| formula | formation enthalpy [kJ/mol], measured |
|---|---|
| U3O8 (298 K) | -3535 |
| Zn5(OH)6(CO3)2 (hydrozincite, 298.15 K) | -3584 |
| Pr2O3 (trigonal) | -1833 |
| KO2 (298 K) | -284.6 |
| BiOBr | -297 |
| TlNO3 (298.15 K) | -242.6 |
| CuSbS2 (298 K) | -119 |
| KF (Fm-3m, NaCl type) | -569 |
| YCl3 (γ, 298 K) | -982 |
| SO3 (α, 298 K) | -454.5 |
| Al0.39Cu0.61 (δ, 298 K) | -21.3 |
| (NH4)2PtCl6 (cubic) | -984 |
| Ag2SO4 (orthorhombic, 298 K) | -715 |
| NH4ClO4 (solid, 298 K) | -295 |
| Al2Si2O5(OH)4 (dickite, 298.15 K) | -4118.8 |
| Se4N4 (powder, 298.15 K) | 679 |
| Tm2O3 (C-type) | -1889 |
| Ti2O3 (tistarite, 298 K) | -1521 |
| HgCl2 (298 K) | -230 |
| HgO (red hexagonal) | -89.54 |
| Ga2Te3 (298 K) | -199 |
| BN (r-BN (rhombohedral), derived from measured w-BN to r-BN transformation enthalpy, 298 K) | -247.6 |
| FeS | -96.23 |
| Ag3TlS2 (298 K) | -118 |